Experimental results

composition	Young's modulus (experimental) [GPa]
CrN (film, sputtered film, 48Cr-52N at.%)	305.6